Laboratory data

Experiments find that CdSb (300 K) has an electron mass of 0.16 m_e. Experiment gives InSb (band edge, extrapolated to zero magnetic field, 298 K) an electron mass of 0.0116 m_e.